Values from experiment

Si (n-type, with Hf) by measurement -> Schottky barrier for electrons 0.55 eV
GaP (n-type, highest reported value, with Pt, 300 K) by measurement -> Schottky barrier for electrons 1.45 eV
GaN (with TaN) by measurement -> Schottky barrier for electrons 0.68 eV
GaAs (n-type, with W) by measurement -> Schottky barrier for electrons 0.78 eV
GaAs ((110) face, n-type, chemically etched surface, with Sn, 300 K) by measurement -> Schottky barrier for electrons 0.77 eV
Si (n-type, local NiSi spikes in junction, with NiSi) by measurement -> Schottky barrier for electrons 0.65 eV
MoSe2 (4.5 nm thick flake, transistor contact, with Ni) by measurement -> Schottky barrier for electrons 0.25 eV
Si (with Au) by measurement -> Schottky barrier for electrons 0.78 eV
GaAs (n-type, vacuum-cleaved surface, with Ag, 300 K) by measurement -> Schottky barrier for electrons 0.93 eV
Si ((001) face, n-type, laterally homogeneous, image-force lowering not corrected, with Au) by measurement -> Schottky barrier for electrons 0.82 eV
GaAs (n-type, Au deposited at 300 K, ideality factor 1.14, with Au, 298 K) by measurement -> Schottky barrier for electrons 0.7 eV
GaAs ((110) face, n-type, atomically clean surface, with Cu, 300 K) by measurement -> Schottky barrier for electrons 0.87 eV